Measured properties

formula	bulk modulus (lab-measured) [GPa]
SiC (ceramic, sintered, 773 K)	197
KF (Fm-3m, rock salt, adiabatic, from single-crystal constants, 298 K)	31.13
SmS (black semiconducting, 296 K)	47.5
Y (adiabatic, 293 K)	41
NiCO3	131
Fe3C (Pnma, powder, cementite, compression to 73 GPa, 300 K)	175
Fe2TiO4 (Fd-3m, spinel)	121
(BN)0.67C0.33 (cubic, diamond/c-BN type, isothermal, 298 K)	355
PbMoO4 (I41/a, scheelite type, K' fixed at 4, 298 K)	64
Nd (P63/mmc, α, double close-packed hexagonal, 300 K)	31.8
Tl (isothermal)	36.4
Al2O3 (trigonal, Reuss value derived from single-crystal elastic constants, 293 K)	249.9
CaCO3 (calcite, isotropic polycrystalline average)	76.8
ZnS (cubic, from single-crystal elastic constants, 302 K)	71.9
GdAlO3 (Pnma, GdFeO3-type perovskite, isothermal, from high-pressure compression)	191
Mg3.58Al0.84Si3.58O12 (majorite-pyrope garnet, isothermal)	164.2
W	307
CdI2 (P-3m1, CdI2 type, adiabatic, Hill average of single-crystal elastic constants, 298 K)	19
La	24
Ta (Im-3m, polycrystal, bcc, 298 K)	196.3
Th (180 K)	57.8
Mg2SiO4 (Pnma, olivine, adiabatic)	129
Mg	35.7
FeS	73